Values from experiment

TiO2 (P42/mnm, rutile, Hill average from single-crystal constants, 298 K) was studied experimentally, and its transverse speed of sound equals 5.138 km/s.
NaBi(MoO4)2 (I41/a, scheelite type, polarised along [001], along [110]) was studied experimentally, and its transverse speed of sound equals 2.154 km/s.
SiO2 (α-quartz, along Y) was studied experimentally, and its transverse speed of sound equals 3.8 km/s.
As measured, KCl (isotropic average from single-crystal constants, 650 K) is found to have a transverse speed of sound of 2 km/s.
MgAl7O11.5 (Fd-3m, spinel, along [100]) was studied experimentally, and its transverse speed of sound equals 6.61 km/s.
Na0.76Ca0.24Al1.24Si2.76O8 (plagioclase, displacement along [100], along [011]) was studied experimentally, and its transverse speed of sound equals 3.26 km/s.
MgCO3 (R-3c, calcite type, Hill average from measured single-crystal stiffnesses, 298 K) was studied experimentally, and its transverse speed of sound equals 4.751 km/s.
As measured, Mg0.66Fe2.34Al2(SiO4)3 (Ia-3d, garnet, 298 K) is found to have a transverse speed of sound of 4.76 km/s.
U was studied experimentally, and its transverse speed of sound equals 2.13 km/s.
As measured, Si (along [100], 300 K) is found to have a transverse speed of sound of 5.8 km/s.
SrMoO4 (Hill average from single-crystal elastic constants, 298 K) was studied experimentally, and its transverse speed of sound equals 2.83 km/s.
Si3N4 (approximate) was studied experimentally, and its transverse speed of sound equals 6.25 km/s.
As measured, SiO2 (amorphous, 290 K) is found to have a transverse speed of sound of 3.78 km/s.
As measured, BaO (Fm-3m, polycrystal, rock salt) is found to have a transverse speed of sound of 2.43 km/s.
As measured, B4C (ceramic, hot pressed, 99.5% dense) is found to have a transverse speed of sound of 8.65 km/s.
LiGaO2 (along c) was studied experimentally, and its transverse speed of sound equals 3.31 km/s.